Experimental results

Experiment gives TlNO3 (between phases II and III, 422.3 K) a transition pressure of 1.1768 GPa.
Experiment gives AgInTe2 (chalcopyrite, to disordered NaCl structure, 300 K) a transition pressure of 3 GPa.